The band gap of NaInS2 is around 2.3 eV.

Indium(III) arsenide (InAs) possesses a band gap of approximately 0.36 eV.